Task: give the experimental result for Ba2NaNb5O15 (constant strain, along c).
Answer: static permittivity 20

Q: What static permittivity has been measured for Al2SiO4F2 (topaz, along a)?
A: 6.65.

Q: What static permittivity has been measured for CeTiNbO6 (ceramic, at 4.4 GHz)?
A: 54.

Task: give the experimental result for Ca0.93Pr0.07(Li0.3333Nb0.6667)0.95Zr0.05O3 (ceramic, orthorhombic perovskite, at 5-8 GHz, oxygen-deficient O3-delta, over 96% dense).
Answer: static permittivity 30.1

Q: What static permittivity has been measured for Ba4.3167Sm9.4556Ti17AlO54 (ceramic, microwave frequency)?
A: 70.2.

Task: give the experimental result for Al2O3 (ceramic, microwave substrate, 99.5% alumina).
Answer: static permittivity 9.9

Q: What static permittivity has been measured for MgO (table mostly at 300 K)?
A: 9.8.

Q: What static permittivity has been measured for (PbZn0.3333Nb0.6667O3)0.92(PbTiO3)0.08 (eps33, constant stress, along poling axis)?
A: 7700.

Q: What static permittivity has been measured for InSb (F-43m, zincblende)?
A: 18.

Task: give the experimental result for SrZrO3 (ceramic, at 9 GHz, conventional solid-state powder).
Answer: static permittivity 30

Task: give the experimental result for NaCl (Fm-3m, rock salt (Steinsalz)).
Answer: static permittivity 5.82

Task: give the experimental result for PbTi0.47Zr0.53O3 (ceramic).
Answer: static permittivity 730